Measured properties

Researchers measured CaCO3 (R-3c, calcite, Hill average of single-crystal stiffnesses, 298 K) and found that its longitudinal speed of sound is 6.571 km/s.
Researchers measured SiO2 (amorphous) and found that its longitudinal speed of sound is 5.95 km/s.
Researchers measured AgBr (along [100], 293 K) and found that its longitudinal speed of sound is 2.95 km/s.
Researchers measured C (graphite, sample density 2.17 g/cm3) and found that its longitudinal speed of sound is 4.21 km/s.
Researchers measured Mg10Si3O14(OH)4 (superhydrous B, Hill average of single-crystal elastic constants) and found that its longitudinal speed of sound is 9.23 km/s.
When MnO (293 K) is measured, the longitudinal speed of sound is 6.68 km/s.
Researchers measured SiO2 (quartz, natural) and found that its longitudinal speed of sound is 5.74 km/s.
When ZnO (hexagonal, along [100], 293 K) is measured, the longitudinal speed of sound is 6.0776 km/s.